Laboratory data

In the laboratory, Al (273 K) shows a resistivity of 2.5 μΩ cm.
In the laboratory, Ni (fcc, 273 K) shows a resistivity of 6.2 μΩ cm.
According to lab measurements, Fe0.990Ni0.010 (99 wt% Fe, 273 K) has a resistivity of 11 μΩ cm.
According to lab measurements, YB4 (annealed 1 d at 2073 K, along c, 298 K) has a resistivity of 23 μΩ cm.
In the laboratory, Co3Si (293 K) shows a resistivity of 129 μΩ cm.
In the laboratory, Nb (273 K) shows a resistivity of 13 μΩ cm.
In the laboratory, Al (reference value used for resistivity ratio, 273 K) shows a resistivity of 2.4 μΩ cm.
In the laboratory, Be (polycrystal, 900 K) shows a resistivity of 24 μΩ cm.
In the laboratory, Be (293 K) shows a resistivity of 4 μΩ cm.
According to lab measurements, CoSi2 (film, cosputtered, sintered at 900 C) has a resistivity of 25 μΩ cm.
In the laboratory, Ni0.647Fe0.335Mo0.018 (3Mo-65Ni-Fe wt%) shows a resistivity of 60 μΩ cm.
In the laboratory, Ag0.297Pd0.703 (30 wt% Ag, 293 K) shows a resistivity of 41 μΩ cm.
According to lab measurements, Rh (fcc) has a resistivity of 4.9 μΩ cm.
According to lab measurements, Cu (hard, cold-drawn, 293 K) has a resistivity of 1.8 μΩ cm.
According to lab measurements, Cu (bulk) has a resistivity of 1.7 μΩ cm.
According to lab measurements, Pt (thermocouple wire, rounded value) has a resistivity of 10 μΩ cm.